Reported measurements

- Rb3Sb (cubic): density (experimental) 3.64 g/cm³
- Fe3O4 (298 K): density (experimental) 5.18 g/cm³
- Pb2B2S5 (tetragonal): density (experimental) 5.55 g/cm³
- Al (773 K): density (experimental) 2.62 g/cm³
- P2O5 (M (rhombohedral), 293 K): density (experimental) 2.284 g/cm³
- Mg (99.97% pure, extruded, rolled or forged, 293 K): density (experimental) 1.74 g/cm³
- RbBr (Tl-doped phosphor): density (experimental) 3.35 g/cm³
- AuIn2: density (experimental) 10.3 g/cm³